As measured, Fe0.72Pt0.28 (Fm-3m, disordered fcc (A1)) is found to have a Curie temperature of 371 K.
As measured, Dy (antiferromagnetic to ferromagnetic transition) is found to have a Curie temperature of 85 K.
CoAl0.3Fe1.7O4 (Fd-3m, powder, spinel, ferrimagnetic Néel temperature) was studied experimentally, and its Curie temperature equals 725 K.
Ho (ferromagnetic to antiferromagnetic transition) was studied experimentally, and its Curie temperature equals 19 K.